Researchers measured Ga2Se3 (β, from exciton and photoluminescence peak shifts, exciton absorption and photoluminescence) and found that its temperature slope of the gap is -0.5 meV/K.
Researchers measured C (Fd-3m, diamond, 300 K) and found that its temperature slope of the gap is -0.05 meV/K.
When KIO3 (linear region on one side of the 180 C transition, intrinsic absorption edge) is measured, the temperature slope of the gap is -1.16 meV/K.
Researchers measured C (diamond, 300 K) and found that its temperature slope of the gap is -0.054 meV/K.
Researchers measured Hg0.8Cd0.2Te (optical absorption, 4.2 to 300 K) and found that its temperature slope of the gap is 0.31 meV/K.
When CrSi2 (film, rapid thermal processed) is measured, the temperature slope of the gap is -0.16 meV/K.
Researchers measured InAs (F-43m, zinc blende, 300 K) and found that its temperature slope of the gap is -0.28 meV/K.
When InSb (F-43m, zinc blende, 300 K) is measured, the temperature slope of the gap is -0.3 meV/K.